Values from experiment

In the laboratory, Th (4d5/2, for Th) shows a core-level binding energy of 675.2 eV. According to lab measurements, Cu (3p, Fermi level reference, for Cu) has a core-level binding energy of 75.1 eV. In the laboratory, SiO2 (Si 2p, catalyst support silica, charge reference value, for Si) shows a core-level binding energy of 103.4 eV. In the laboratory, BaTiO3 (ceramic, 2p3/2, for Ti) shows a core-level binding energy of 457.9 eV. In the laboratory, Rb (L3, for Rb) shows a core-level binding energy of 1806 eV. According to lab measurements, Au (5p3/2, for Au) has a core-level binding energy of 57.2 eV. In the laboratory, Mn3B4 (powder, Mn 2p3/2, C 1s reference at 284 eV, for Mn) shows a core-level binding energy of 641.6 eV. According to lab measurements, Cs7O (5p1/2, Cs in Cs11O3 cluster, for Cs) has a core-level binding energy of 13.2 eV.